Values from experiment

Researchers measured Fe0.028Pd0.972 (hydrogen free) and found that its Curie temperature is 95 K.
Researchers measured Mn0.1Mg0.9Fe2O4 (polycrystal) and found that its Curie temperature is 623 K.
Researchers measured CeCuSi and found that its Curie temperature is 15.5 K.
When LuFe2O4 (R-3m, ferrimagnetic ordering) is measured, the Curie temperature is 240 K.
When GaCMn3 (perovskite) is measured, the Curie temperature is 246 K.
When BaFe16.65Co1.35O25.65F1.35 (W-type hexaferrite) is measured, the Curie temperature is 718 K.
Researchers measured Li0.5Fe2.5O4 and found that its Curie temperature is 923 K.
When CoFe2O4 (spinel) is measured, the Curie temperature is 796 K.
Researchers measured HoPt2 and found that its Curie temperature is 4.2 K.
Researchers measured NdIr2 and found that its Curie temperature is 11.8 K.
When La0.7Sr0.3MnO3 (approximate, x about 0.3) is measured, the Curie temperature is 380 K.
When Pr0.63Pb0.37MnO3 (distorted perovskite) is measured, the Curie temperature is 215 K.